Experimental results

Task: give the experimental result for PbS (cubic).
Answer: zone-centre TO phonon 71 cm⁻¹

Q: What zone-centre TO phonon has been measured for NaBr (300 K)?
A: 133 cm⁻¹.

Q: What zone-centre TO phonon has been measured for Mg2Ge (Fm-3m, fluorite, infrared-active F1u mode)?
A: 207 cm⁻¹.

Q: What zone-centre TO phonon has been measured for InSb (film, thin epilayer on GaAs, disorder-activated forbidden mode, 80 K)?
A: 182 cm⁻¹.

Q: What zone-centre TO phonon has been measured for Al0.54Ga0.46As (GaAs-like mode)?
A: 261.8 cm⁻¹.

Task: give the experimental result for RbI (low temperature).
Answer: zone-centre TO phonon 81.5 cm⁻¹

Task: give the experimental result for ZnSe.
Answer: zone-centre TO phonon 206 cm⁻¹

Task: give the experimental result for KCl (Fm-3m, film, NaCl structure, 200 K).
Answer: zone-centre TO phonon 146 cm⁻¹

Q: What zone-centre TO phonon has been measured for CsI (Pm-3m, CsCl type)?
A: 62 cm⁻¹.

Q: What zone-centre TO phonon has been measured for RbCl?
A: 117 cm⁻¹.

Q: What zone-centre TO phonon has been measured for Ge (diamond)?
A: 301.5 cm⁻¹.

Task: give the experimental result for CuBr (ZnS structure).
Answer: zone-centre TO phonon 125 cm⁻¹